Experimental results

formula & method & reflectance [%] \\
\hline
Sb2AsS2 (at 640 nm, pääkkönenite, R1, polished section, lower of two polarisations) & experiment & 36.4 \\
Nb (at 2000 nm) & experiment & 93 \\
Pb21Sb23S55Cl (at 580 nm, dadsonite, R1, lower of two polarised values) & experiment & 38.4 \\
TlI (at 154200 nm, reststrahlen peak maximum, 298 K) & experiment & 75 \\
Mn7SiO12 (I41/acd, at 640 nm, braunite, R2, higher of two polarised values) & experiment & 19.8 \\
Cu9S5 (at 400 nm, digenite) & experiment & 28.7 \\
Be (at 600 nm, polished surface, 293 K) & experiment & 47 \\
Cu3AsS4 (I-42m, at 640 nm, tetragonal, R2 of anisotropic section) & experiment & 30.3 \\